Reported measurements

Task: give the experimental result for AgBr (for Ag).
Answer: interstitial migration energy 2.6 kcal/mol